Laboratory data

Experiments find that Fe3O4 (film, oxidised evaporated iron film, initially annealed at 1000 C) has a saturation magnetisation of 0.48 T. Experiment gives Fe2O3 (maghemite (γ), spontaneous magnetisation, approximate) a saturation magnetisation of 0.56 T. Experiments find that Co0.4Fe0.6 (film, electrodeposited with boron reducer, annealed at 200 C) has a saturation magnetisation of 2.4 T. Experiments find that Ni (Fm-3m, fcc) has a saturation magnetisation of 0.61 T. Experiment gives MnFe2O4 (298 K) a saturation magnetisation of 0.51 T. Experiments find that Co82Zr6Mo12 (film, 500 Å thick) has a saturation magnetisation of 0.6 T. Experiment gives Fe0.937Si0.063 (grain-oriented, 3.25 wt% Si) a saturation magnetisation of 2 T. Experiments find that Ni (commercial-purity nickel grade Ni6) has a saturation magnetisation of 0.6 T. Experiment gives CuFe2O4 (spinel, 298 K) a saturation magnetisation of 0.16 T.